Laboratory data

Researchers measured Cu (interdiffusion, dilute limit, for Pt, 1023 to 1348 K) and found that its diffusion prefactor D0 is 0.67 cm²/s.

Researchers measured Ge (for In) and found that its diffusion prefactor D0 is 20 cm²/s.

When Er (for Er, along c, 1475 to 1684 K) is measured, the diffusion prefactor D0 is 3.7 cm²/s.

When Fe0.8993Si0.1007 (for Si) is measured, the diffusion prefactor D0 is 1.6 cm²/s.

Researchers measured Nb (Im-3m, bcc, for H) and found that its diffusion prefactor D0 is 0.003 cm²/s.

Researchers measured NaCl (intrinsic, above 820 K, for Na) and found that its diffusion prefactor D0 is 3.1 cm²/s.

Researchers measured Zr (β, for H, 1033 to 1283 K) and found that its diffusion prefactor D0 is 0.0053 cm²/s.

Researchers measured Fe0.95V0.05 (α, chemical interdiffusion, for V, 1223 to 1523 K) and found that its diffusion prefactor D0 is 3.9 cm²/s.

Researchers measured NaCl (Fm-3m, NaCl type, for Na, 843 to 1063 K) and found that its diffusion prefactor D0 is 0.5 cm²/s.

Researchers measured Si (substitutional diffusion, intrinsic, for As) and found that its diffusion prefactor D0 is 0.066 cm²/s.

Researchers measured GaSb (for Cd) and found that its diffusion prefactor D0 is 1.5e-06 cm²/s.

When SiO2 (amorphous, isotope 22Ne, for Ne, 673 to 1473 K) is measured, the diffusion prefactor D0 is 0.00021 cm²/s.

When Ti (β, for Ti) is measured, the diffusion prefactor D0 is 0.0019 cm²/s.

When Ni (fcc, lattice self-diffusion, for Ni) is measured, the diffusion prefactor D0 is 0.92 cm²/s.

When AuZn (β', for Au, 701 to 923 K) is measured, the diffusion prefactor D0 is 0.33 cm²/s.

When CdS (diffusivity of singly ionized Cd interstitials, not tracer self-diffusion, for Cd, 723 to 923 K) is measured, the diffusion prefactor D0 is 2.1e-05 cm²/s.

Researchers measured Co (for Co, 1377 to 1679 K) and found that its diffusion prefactor D0 is 0.83 cm²/s.

When Ti (Im-3m, β (bcc), for O) is measured, the diffusion prefactor D0 is 0.083 cm²/s.

When Pd0.7Ag0.3 (dilute hydrogen, for H, 533 to 913 K) is measured, the diffusion prefactor D0 is 0.0022 cm²/s.

When Ti (polycrystal, α, for Si, 923 to 1073 K) is measured, the diffusion prefactor D0 is 4.4e-07 cm²/s.

When Pb0.654Tl0.346 (polycrystal, for Pb, 479 to 596 K) is measured, the diffusion prefactor D0 is 0.37 cm²/s.

Researchers measured Fe (dilute, below 1800 K, for N) and found that its diffusion prefactor D0 is 0.0066 cm²/s.

Researchers measured Fe (α, for H, 423 to 923 K) and found that its diffusion prefactor D0 is 0.00088 cm²/s.

Researchers measured Co (polycrystal, for Ni, 1500 to 1689 K) and found that its diffusion prefactor D0 is 3.4 cm²/s.